Measured properties

composition & method & unit cell \\
\hline
Al1.95Cr0.04Fe0.01SiO5 (powder, kyanite, natural crystal, triclinic) & experiment & a = 7.113 Å, b = 7.86 Å, c = 5.57 Å \\
BiFeO3 (film, rhombohedral perovskite, sol-gel film annealed at 450 C) & experiment & a = 5.576 Å \\